Reported measurements

## Ge (acceptor, listed for muonic-atom analogue, for Ga)
Experimental results
defect level above the valence band: 0.011 eV

## Si (ion-implanted impurity, for V)
Experimental results
defect level above the valence band: 0.4 eV

## Si (donor, substitutional, hole trap, p-type, for Ru)
Experimental results
defect level above the valence band: 0.34 eV

## GaN (one of four reported levels, for Zn)
Experimental results
defect level above the valence band: 1.72 eV

## Si (interstitial Fe at first-neighbour site, for Fe-Ga pair)
Experimental results
defect level above the valence band: 0.23 eV

## Ge (double acceptor, first ionization level, for Ni)
Experimental results
defect level above the valence band: 0.22 eV

## GaAs (acceptor, for Ge)
Experimental results
defect level above the valence band: 0.04 eV

## C (Fd-3m, diamond, acceptor, 0/- charge transition, optical, for VN2 (vacancy with two nitrogen atoms))
Experimental results
defect level above the valence band: 3.4 eV

## Ge (double acceptor, first ionization level, for Cd)
Experimental results
defect level above the valence band: 0.06 eV

## CdTe (acceptor, doubly charged V_Cd2-, for Cd vacancy)
Experimental results
defect level above the valence band: 0.43 eV

## InP (film, hole trap, Mn-doped p-type, OMVPE-grown, for Mn)
Experimental results
defect level above the valence band: 0.25 eV

## Si (donor, interstitial Fe, substitutional In, configuration 2, for Fe-In pair)
Experimental results
defect level above the valence band: 0.15 eV